Reported measurements

composition, source, density [g/cm³]
KGa(PO3)4 (monoclinic), measured, 2.55
"Ge (amorphous, film, sputtered at 625 K substrate temperature, may contain microvoids)", measured, 5.18